Experimental results

composition & method & transition pressure [GPa] \\
\hline
GaN (P63mc, wurtzite, to rock-salt) & experiment & 37 \\
K (K-III (incommensurate host-guest), to K-IV, oP8-MnP type) & experiment & 54 \\
KHSO4 (II, to IV, 473.2 K) & experiment & 0.177 \\
CsI (metallization) & experiment & 110 \\
O2 (Fmmm, δ, to monoclinic ε phase) & experiment & 8 \\
Gd2O3 (Ia-3, cubic C-type, to hexagonal A-type, approximate, 298 K) & experiment & 12 \\
Ge (Fd-3m, diamond, to beta-tin structure, on pressure increase) & experiment & 10.6 \\
SiO2 (cristobalite, to metastable seifertite, on compression, approximate, 298 K) & experiment & 40 \\